Laboratory data

RhMnGe (C22 type) by measurement -> unit cell a = 6.55 Å, c = 3.56 Å
P3N3Br6 by measurement -> unit cell a = 14.43 Å, b = 13.36 Å, c = 6.63 Å